Experimental results

composition, source, Debye temperature [K]
"Cu (approximate high-temperature limit, calorimetric)", experimental, 339